Some typical values of the forbidden gap are 1.24 eV for Cu3AsS4, 0 eV for Nb3As, 0.36 eV for indium monoarsenide (InAs) and 0 eV for RbFe2As2.